SiO2 (amorphous) was studied experimentally, and its thermal conductivity equals 1.313 W/(m K).
Cu0.9726Sn0.0274 (polycrystal, 5 wt% Sn) was studied experimentally, and its thermal conductivity equals 79.7 W/(m K).
C (graphite, in the basal plane) was studied experimentally, and its thermal conductivity equals 398 W/(m K).
Nb4AlC3 (413 MAX phase, 1300 K) was studied experimentally, and its thermal conductivity equals 20 W/(m K).
TeO2 (P41212, paratellurite) was studied experimentally, and its thermal conductivity equals 3 W/(m K).
As measured, Cr23C6 (293 K) is found to have a thermal conductivity of 19.7 W/(m K).
Cu10.5Ni1.5Sb4S13 (I-43m, tetrahedrite, lattice part, 670 K) was studied experimentally, and its thermal conductivity equals 0.4 W/(m K).
As measured, TaN (1273 K) is found to have a thermal conductivity of 12.1 W/(m K).
Al2O3 (alumina of density 3800 kg/m3, not fully dense, 293 K) was studied experimentally, and its thermal conductivity equals 29 W/(m K).
As measured, H2O (ice, 273 K) is found to have a thermal conductivity of 2.19 W/(m K).
As measured, SiO2 (quartz, along c, 422 K) is found to have a thermal conductivity of 8.69 W/(m K).
TiN (cubic, 298 K) was studied experimentally, and its thermal conductivity equals 29 W/(m K).
Al71Pd20Mn9 (icosahedral quasicrystal, 298 K) was studied experimentally, and its thermal conductivity equals 1.5 W/(m K).
Y3Al5O12 (garnet, undoped) was studied experimentally, and its thermal conductivity equals 10.7 W/(m K).
Ni (600 K) was studied experimentally, and its thermal conductivity equals 65.5 W/(m K).
As measured, HfB2 (ceramic, reaction spark plasma sintered, 95.4% dense, 298 K) is found to have a thermal conductivity of 107 W/(m K).
Al2O3 (R-3c, α (corundum), 293 K) was studied experimentally, and its thermal conductivity equals 43.1 W/(m K).
Be2C (ceramic, pressed and sintered, in argon, 300 K) was studied experimentally, and its thermal conductivity equals 32 W/(m K).
Yb0.06Y1.94O3 (ceramic, 87 K) was studied experimentally, and its thermal conductivity equals 52 W/(m K).
As measured, GaAs (zincblende, 298 K) is found to have a thermal conductivity of 54 W/(m K).
As measured, C (amorphous, 400 K) is found to have a thermal conductivity of 1.89 W/(m K).
Cd (194 K) was studied experimentally, and its thermal conductivity equals 99 W/(m K).
As measured, MgF2 (polycrystal, Irtran 1) is found to have a thermal conductivity of 14.6 W/(m K).
As measured, AgBr (bromargyrite, 298 K) is found to have a thermal conductivity of 1.2 W/(m K).